composition	thermal conductivity (experimental) [W/(m K)]
(SnS)1.2(Cu0.02Ti0.98S2)2 (polycrystal, lattice part, in-plane direction of sintered sample, in the basal plane, 720 K)	0.56
Ca (fcc, 298 K)	200
SiC (ceramic, sintered with Al2O3 additive, commercial beta-SiC powder, 298 K)	73
Fe (commercial purity, 293 K)	72
BN (cubic, 300 K)	749
SiO2 (amorphous, fused silica substrate)	1.4
Ge0.95Sn0.05 (film, thin layer with stacking faults from microscopic tilt, thickness direction, 298 K)	2.5
C (graphite, pyrolytic graphite, parallel to layers, in the basal plane, 1000 K)	534
Ag (99.9% pure, 173.15 K)	420
TiO2 (along c, 250 K)	12
InSb (lattice part, doped to Seebeck 200 uV/K, 298 K)	16
NbC (cubic, 293 K)	14
AgCl	1.2
YLiF4 (in the basal plane)	7.2
BN (polycrystal, hexagonal, pyrolytic BN, textured, along c, 1088 K)	2.9
ZnO (ceramic, undoped, solid-state reaction, approximate value, 973 K)	3.1
Ru (273 to 373 K)	105
SiO2 (amorphous, 99.5% silica glass, nominal, 298 K)	1.5
Zn0.98Ga0.02O (nylon-lined ball milled, 1273 K)	5
Th (polycrystal, 573.2 K)	56
Si0.7Ge0.3 (p-type, doped thermoelectric alloy, 1300 K)	4.8
LiYF4 (Nd-doped)	8
Sm2(Sn0.25Ti0.25Hf0.25Zr0.25)2O7	1.7
BN (ceramic, parallel to grain, 298 K)	15